Measured properties

compound, source, bulk plasmon energy [eV]
Bi, experimental, 14
K, experimental, 3.9
CdS, experimental, 18
"NbN (film, main loss peak, approximate; weaker peak near 15 eV; 5 nm film, 298 K)", experimental, 24
RbI, experimental, 11
"B (R-3m, β-rhombohedral)", experimental, 24
In (bulk plasma resonance), experimental, 12
Mg, experimental, 10